Experiment gives Hf a Grüneisen parameter of 1.

Experiment gives RbI a Grüneisen parameter of 1.5.

Experiments find that RbBr (298 K) has a Grüneisen parameter of 1.4.

Experiments find that PuO2 (Fm-3m, ceramic, fluorite, corrected to full density, 300 K) has a Grüneisen parameter of 2.